Measured properties

Experiment gives FeOOH (Pnma, goethite, approximate, for Fe, 298 K) a hyperfine field of 38 T.
Experiments find that Zn0.15Fe2.85O4 (powder, spinel, octahedral B site, average of field distribution, fine co-precipitated powder, for Fe, 298 K) has a hyperfine field of 39.8 T.
Experiment gives Fe (dilute I impurity from implanted 129mTe, in iron foil, for I, 100 K) a hyperfine field of 113 T.
Experiment gives CuFeS2 (chalcopyrite, second of two fitted Fe sites, natural sample, for Fe, 110 K) a hyperfine field of 36.8 T.
Experiments find that Cu0.9Zn0.1Fe2O4 (powder, tetragonal spinel, A site, for Fe, 298 K) has a hyperfine field of 47.45 T.
Experiment gives Ni (119Sn probe in Ni host, for Sn, 100 K) a hyperfine field of 1.85 T.
Experiment gives Fe81.6Si18.4 (Fe site with 4 Fe and 4 Si near neighbours, for Fe) a hyperfine field of 19 T.
Experiment gives Fe2O3 (γ (maghemite), Fe site with isomer shift 0.27 mm/s, for Fe, 300 K) a hyperfine field of 49 T.
Experiment gives LaFeO3 (orthorhombic perovskite, for Fe, 298 K) a hyperfine field of 51.9 T.
Experiments find that BaFe10.5Mn1.5O19 (powder, hexaferrite, 4f1 site, for Fe, 300 K) has a hyperfine field of 47.4 T.
Experiments find that Nd(Co0.67Fe0.33)9Si2 (I41/amd, BaCd11 type, average over Fe sites, for Fe) has a hyperfine field of 25.2 T.
Experiment gives Fe3O4 (magnetite, Fe3+ A site, average field, for Fe, 298 K) a hyperfine field of 49 T.